Experimental results

| compound | work of adhesion [J/m²], lab-measured |
|---|---|
| Al2O3 (sapphire, liquid metal, in vacuum, with Ni0.99Zr0.01, 1773 K) | 0.5 |
| C (graphite, liquid metal, with Ag, 1253 K) | 0.26 |
| C ((111) face, diamond, liquid metal, natural face, roughness Ra 0.010-0.013 um, with Sn, 1373 K) | 0.136 |
| HfB2 (liquid metal, with Fe) | 1.53 |
| Al2O3 (liquid metal, high vacuum or neutral gas, with Ag, 1373 K) | 0.325 |
| B4C (liquid metal, with Fe, 1773 K) | 3.31 |
| Cu (graphene on metal, with C) | 0.72 |
| Al2O3 (sapphire, liquid metal, in vacuum, with Cu, 1373 K) | 0.49 |
| C (graphite, liquid metal, with Co, 1773 K) | 3.2 |
| Al2O3 (R-3c, α, solid metal, hydrogen atmosphere, high temperature, with Ni) | 0.645 |
| C (graphite, liquid metal, not carbon-saturated, with Fe, 1823 K) | 3.34 |
| C ((111) face, diamond, liquid metal, face roughness Ra 0.051 um, with Ge, 1373 K) | 0.054 |
| C (diamond, liquid metal, with Pb, 1273 K) | 0.26 |
| SiC (ceramic, liquid metal, hot-pressed SiC with B4C, with Sn, 1373 K) | 0.064 |